Laboratory data

- Ag (Drude model): plasma energy (measured) 9.1 eV